NiO | lab-measured | static permittivity 12
NaNO3 (in the basal plane, 298 K) | lab-measured | static permittivity 6.5
Ba5.1Nd8.6Ti18O54 (ceramic, at microwave frequency, hot-pressed) | lab-measured | static permittivity 99
Pb0.98La0.02(Zr0.65Ti0.35)0.995O3 (ceramic) | lab-measured | static permittivity 650
LiNbO3 (film, polycrystalline, random grain orientation, RF magnetron sputtered on n-Si) | lab-measured | static permittivity 29
Be3Al2Si6O18 (beryl, at high radio frequency, along c) | lab-measured | static permittivity 5.51
KH2AsO4 (tetragonal (-42m), in the basal plane) | lab-measured | static permittivity 54
Al2O3 (ceramic, α) | lab-measured | static permittivity 10
ThO2 (298 K) | lab-measured | static permittivity 18.9
Pb0.988(Ti0.48Zr0.52)0.976Nb0.024O3 (ceramic, tetragonal perovskite, clamped, perpendicular to poling axis) | lab-measured | static permittivity 916
Pb6Sb14S27 (at 10 GHz, 295 K) | lab-measured | static permittivity 80
LiNbO3 (clamped, along c) | lab-measured | static permittivity 23